{"formula": "S (orthorhombic, at about 100 MHz, along b)", "source": "experimental", "static permittivity": 3.8}
{"formula": "GaN (300 K)", "source": "experimental", "static permittivity": 9.7}
{"formula": "K3Li2Nb5O15 (film, single-crystal film, RF sputtered)", "source": "experimental", "static permittivity": 140}
{"formula": "Ta2O5 (film, electrolytic capacitor dielectric)", "source": "experimental", "static permittivity": 27.6}
{"formula": "BeO (ceramic, at 10 MHz)", "source": "experimental", "static permittivity": 6.5}
{"formula": "Ba0.917Ca0.083TiO3 (ceramic, poled, free (constant stress), along poling axis, along c, 298 K)", "source": "experimental", "static permittivity": 1200}
{"formula": "Na0.76Ca0.24Al1.24Si2.76O8 (plagioclase, radio frequency, natural sample)", "source": "experimental", "static permittivity": 6.03}
{"formula": "Pb0.988(Ti0.48Zr0.52)0.976Nb0.024O3 (ceramic, poled soft PZT, constant stress)", "source": "experimental", "static permittivity": 1700}
{"formula": "ZnS (mechanically free (constant stress), along a)", "source": "experimental", "static permittivity": 8.37}
{"formula": "BaSO4 (baryte, field along vibration direction of greatest refractive index, greatest principal value)", "source": "experimental", "static permittivity": 7.65}
{"formula": "K0.45Sr0.55Nb1.55O4.65 (tetragonal tungsten bronze, nominal melt composition, along c, 298 K)", "source": "experimental", "static permittivity": 430}
{"formula": "S (mean over directions, 293 K)", "source": "experimental", "static permittivity": 4}
{"formula": "SrTiO3 (77 K)", "source": "experimental", "static permittivity": 1900}
{"formula": "RbHSO4 (eps22, at 100 kHz, 298 K)", "source": "experimental", "static permittivity": 8}
{"formula": "Sr2.4Ca0.6Ti2O7 (ceramic, microwave frequency)", "source": "experimental", "static permittivity": 58}
{"formula": "K0.5Na0.5Nb0.85Ta0.15O3 (ceramic, perovskite, textured, F001 99%)", "source": "experimental", "static permittivity": 401}